[lab-measured] MnTe2 (cubic): magnetic order = antiferromagnetic
[lab-measured] TbCo3B2 (Cmmm): magnetic order = ferrimagnetic
[lab-measured] CeVO3 (distorted perovskite, C-type V order): magnetic order = antiferromagnetic
[lab-measured] Er0.263Tb0.737 (polycrystal, planar ferromagnet): magnetic order = ferromagnetic
[lab-measured] EuIn3: magnetic order = antiferromagnetic
[lab-measured] LuMn6Sn6: magnetic order = antiferromagnetic
[lab-measured] CrPS4 (C2/m, bulk, A-type): magnetic order = antiferromagnetic
[lab-measured] MnO2 (helicoidal noncollinear structure): magnetic order = antiferromagnetic
[lab-measured] Pr0.6Ca0.4MnO3 (CE-type, canted below about 40 K): magnetic order = antiferromagnetic
[lab-measured] Ni2MnIn (Heusler): magnetic order = ferromagnetic
[lab-measured] SmRu4P12 (polycrystal, insulating phase below T*): magnetic order = antiferromagnetic
[lab-measured] La0.6Ca0.4MnO3 (20 K): magnetic order = ferromagnetic